As measured, Pb5Sb4S11 (α, monoclinic, mineral boulangerite) is found to have a unit cell of c = 8.09 Å. MgSiO3 (R-3, ilmenite type) was studied experimentally, and its unit cell equals a = 4.728 Å, c = 13.559 Å. As measured, K2Sn2Se5 (monoclinic) is found to have a unit cell of a = 11.613 Å, b = 8.189 Å, c = 11.897 Å. CrSb (P63/mmc, NiAs type, Cr-rich, alloy with 45.7 at.% Sb) was studied experimentally, and its unit cell equals a = 4.108 Å, c = 5.44 Å. Mn(NH2)2 (I41/acd, tetragonal) was studied experimentally, and its unit cell equals a = 10.185 Å, c = 20.349 Å. Na8Ge4Se10 (monoclinic) was studied experimentally, and its unit cell equals a = 13.104 Å, b = 12.057 Å, c = 14.101 Å. NaFeO2 (P41212, powder, γ, 1373 K) was studied experimentally, and its unit cell equals a = 5.631 Å, c = 7.377 Å. Yb2Ni15B9 (298 K) was studied experimentally, and its unit cell equals c = 11.206 Å.